- CaNi5: density (experimental) 6.5 g/cm³